{"formula": "ZnS (high-purity, 300 K)", "source": "measured", "hole mobility [cm²/(V s)]": 10}
{"formula": "BP (Hall, 300 K)", "source": "measured", "hole mobility [cm²/(V s)]": 500}
{"formula": "Si (largest measured, nearly pure, 300 K)", "source": "measured", "hole mobility [cm²/(V s)]": 500}
{"formula": "CdTe (p-type bulk, highest reported, approximate, Hall, 300 K)", "source": "measured", "hole mobility [cm²/(V s)]": 70}
{"formula": "C (Fd-3m, film, diamond, heavily B-doped, 1e21 B per cm3, metallic, 300 to 900 K)", "source": "measured", "hole mobility [cm²/(V s)]": 1}
{"formula": "GaAs (very lightly doped limit, 300 K)", "source": "measured", "hole mobility [cm²/(V s)]": 400}
{"formula": "Si (film, 1.9e+18 carriers per cm³, p-type, B-doped, MBE epilayer, Hall)", "source": "measured", "hole mobility [cm²/(V s)]": 110}
{"formula": "Sn (semiconducting tin, 298 K)", "source": "measured", "hole mobility [cm²/(V s)]": 2400}
{"formula": "CdGeAs2 (4e+14 carriers per cm³, p-type)", "source": "measured", "hole mobility [cm²/(V s)]": 45}
{"formula": "GaSb (300 K)", "source": "measured", "hole mobility [cm²/(V s)]": 680}
{"formula": "Cu2FeSnS4 (film, p-type, sulfurized, Hall)", "source": "measured", "hole mobility [cm²/(V s)]": 4.5}
{"formula": "Si (300 K)", "source": "measured", "hole mobility [cm²/(V s)]": 370}
{"formula": "CuSbSe2", "source": "measured", "hole mobility [cm²/(V s)]": 5}
{"formula": "GaAs (high purity, lattice-scattering limited, 300 K)", "source": "measured", "hole mobility [cm²/(V s)]": 400}
{"formula": "AgSbTe2 (Fm-3m, NaCl type)", "source": "measured", "hole mobility [cm²/(V s)]": 140}
{"formula": "SnO (film, 2.5e+17 carriers per cm³, α (PbO structure), p-type epitaxial (001) film, in the basal plane, Hall, 298 K)", "source": "measured", "hole mobility [cm²/(V s)]": 2.4}